composition	unit cell (measured)
Sb2FeO4 (tetragonal)	a = 8.61 Å, c = 5.92 Å
TbCo3B2 (P6/mmm, 298 K)	a = 5.05 Å
Ho2Fe17N3.0 (P63/mmc, Th2Ni17 type)	a = 8.62 Å, c = 8.45 Å
KC60 (orthorhombic polymer)	a = 9.11 Å, b = 9.95 Å, c = 14.32 Å
MoC (P-6m2, γ (Bh))	a = 2.9 Å, c = 2.81 Å
TaS2 (2s)	a = 3.31 Å, c = 12.1 Å
La9.67Si5AlO26 (P63, ceramic, apatite, 298 K)	a = 9.73 Å, c = 7.22 Å
Li2Sr3 (P42/mnm)	a = 9.63 Å, c = 8.55 Å